- Ge (for Cd, 1073 K): solid solubility (experimental) 1e+18 per cm³
- LiNbO3 (surface concentration, x-cut, for Yb, 1273 K): solid solubility (experimental) 1.32e+20 per cm³
- Si (equilibrium solubility limit, for As): solid solubility (experimental) 1.5e+21 per cm³
- SiC (solubility limit, for Be): solid solubility (experimental) 8e+20 per cm³
- InAs (co-doped, Zn/S = 1:3, for Zn+S, 973 K): solid solubility (experimental) 3.2e+20 per cm³
- InAs (Zn and Se together, Zn/Se = 1:3, for Zn+Se, 1173 K): solid solubility (experimental) 1.12e+21 per cm³
- SiC (for N, 2723 K): solid solubility (experimental) 2.6e+20 per cm³
- CdTe (maximum, excess Te nonstoichiometry, for Te, 1153 K): solid solubility (experimental) 4e+18 per cm³